Experiment gives AlN (P63mc, wurtzite, single apical bond, for Al-N) a bond length of 1.9 Å.